Band gap
- silver(I) chromate: 1.8 eV
- Bi₂CrO₆: 2.05 eV
- chromium disilicide: 0.35 eV
- bismuth iron chromium oxide (Bi₂FeCrO₆): 1.5 eV
- lanthanum chromite: 3.21 eV
- IrCr₃: 0 eV